Measured properties

composition & method & cohesive energy [kJ/mol] \\
\hline
Li (atomisation enthalpy) & experiment & 159.37 \\
Ag (atomisation enthalpy at 298 K, from standard state, 298 K) & experiment & 284.9 \\
Sc (atomisation enthalpy at 298.15 K, 298 K) & experiment & 377.8 \\
Li (atomisation enthalpy) & experiment & 159 \\
Ar (solid, standard enthalpy of sublimation) & experiment & 7.6 \\
Rb (atomization enthalpy) & experiment & 81 \\
C (sublimation enthalpy at 298 K, 298 K) & experiment & 716.7 \\
MnSe & experiment & 680 \\